Experimental results

CdTe (interdiffusion, chalcogen saturated, extrapolated to pure compound, for Hg, 823 K) by measurement -> diffusion coefficient 6e-13 cm²/s
Fe (Im-3m, α, ferromagnetic, for Cu, 993 K) by measurement -> diffusion coefficient 1.78e-13 cm²/s
Pb (2 at% Mg, for Mg, 523 K) by measurement -> diffusion coefficient 8.6e-10 cm²/s
Al (interdiffusion, 0.5 at.% Si initially, for Si, 738 K) by measurement -> diffusion coefficient 3.4e-10 cm²/s
Fe (Fm-3m, γ, fully dense, for Fe, 1373 K) by measurement -> diffusion coefficient 1.7e-11 cm²/s
Fe (from gaseous carburizing agent, for C, 1273 K) by measurement -> diffusion coefficient 2e-07 cm²/s
Li2SO4 (fcc high-temperature phase (I), for Na, 1023 K) by measurement -> diffusion coefficient 3.7e-05 cm²/s
ThO2 (Fm-3m, fluorite, reactor grade, for U, 1823 K) by measurement -> diffusion coefficient 3e-13 cm²/s
Cu0.948Zn0.052 (α, partial (intrinsic) coefficient from interdiffusion with markers, for Cu, 1128 K) by measurement -> diffusion coefficient 2.03e-10 cm²/s
CdSe (interdiffusion, metal saturated, extrapolated to pure compound, for Te, 823 K) by measurement -> diffusion coefficient 1e-15 cm²/s
CoO (chemical diffusion coefficient, Cr-doped x=1.04e-3, in air, for Co, 1373 K) by measurement -> diffusion coefficient 2.24e-06 cm²/s
CoCrFeMn0.5Ni (fcc, for Ni, 1323 K) by measurement -> diffusion coefficient 5.74e-12 cm²/s
Na (polycrystal, for Na, 273 K) by measurement -> diffusion coefficient 1.34e-09 cm²/s
Pb (for Sn, 558 K) by measurement -> diffusion coefficient 1.6e-10 cm²/s
Au (at 0.95 of melting temperature, for Au) by measurement -> diffusion coefficient 6.2e-09 cm²/s
C (graphite, for C, in the basal plane, 2473 K) by measurement -> diffusion coefficient 2.9e-13 cm²/s
Fe2MnO4 (spinel, self-diffusion, in air, for Mn, 1593 K) by measurement -> diffusion coefficient 7.6e-09 cm²/s
Fe (γ, for Si, 1473 K) by measurement -> diffusion coefficient 4e-10 cm²/s
Mn0.197Ni0.803 (intrinsic (partial) coefficient, for Mn, 1173 K) by measurement -> diffusion coefficient 4.62e-11 cm²/s
Si (for P, 1248 K) by measurement -> diffusion coefficient 1.7e-14 cm²/s
Ti (P63/mmc, α, for C, 1055 K) by measurement -> diffusion coefficient 5e-09 cm²/s
Fe (α, dilute solid solution, for N, 1073 K) by measurement -> diffusion coefficient 1.3e-06 cm²/s
CuI (γ, for Ag, 621 K) by measurement -> diffusion coefficient 1.2e-06 cm²/s
Si (for B, 1373 K) by measurement -> diffusion coefficient 3e-13 cm²/s
Sn (β, for Sn, along a, 483.85 K) by measurement -> diffusion coefficient 9.3e-11 cm²/s
Si (for Al, 1373 K) by measurement -> diffusion coefficient 2e-12 cm²/s
Cu0.775Zn0.225 (intrinsic chemical diffusion coefficient at marker plane, 22.5% Zn, for Cu, 1058 K) by measurement -> diffusion coefficient 2.2e-09 cm²/s
GaAs (thermal equilibrium diffusion, no implantation damage, for Se, 1073 K) by measurement -> diffusion coefficient 1e-16 cm²/s
Ag0.9567Sn0.0433 (polycrystal, for Ag, 946 K) by measurement -> diffusion coefficient 8.8e-11 cm²/s
Pb (for Po, 583 K) by measurement -> diffusion coefficient 1.5e-11 cm²/s
LiTaO3 (Li2O out-diffusion, for Li, in the basal plane, 1673 K) by measurement -> diffusion coefficient 2.5e-08 cm²/s
(Ca0.9Sr0.1)3Co4O9 (ceramic, tracer D*, oxygen nonstoichiometric (O9+delta), for O, 1014 K) by measurement -> diffusion coefficient 1e-09 cm²/s